Measured properties

- Nd (double hexagonal, ordering of hexagonal sites; cubic sites order at lower temperature): Néel temperature (experimental) 19 K
- V2O3 (Cr2O3 type): Néel temperature (experimental) 170 K